Values from experiment

formula, source, band gap [eV]
ZnSe, measured, 2.82